Values from experiment

[measured] InP (at 1500 nm, 298 K): refractive index = 3.2